Reported measurements

formula & method & Young's modulus [GPa] \\
\hline
Al2O3 (ceramic, sintered) & experiment & 370 \\
Mg (polycrystal, commercial purity, 293 K) & experiment & 45 \\
Ho2O3 & experiment & 175 \\
Ni (tensile) & experiment & 207 \\
CrN (film, 298 K) & experiment & 305.6 \\
Te (trigonal, in the basal plane, 298 K) & experiment & 20.9 \\
SiC (F-43m, 3C, along [111]) & experiment & 550 \\
Si3N4 (ceramic) & experiment & 295 \\